Experimental results

According to lab measurements, ThPTe (powder, pseudo-tetragonal cell, 296 K) has a unit cell of a = 4.25 Å, c = 17.268 Å.

According to lab measurements, Au25Ge4Sn11Te60 (powder, cubic, 100 K) has a unit cell of a = 2.988 Å.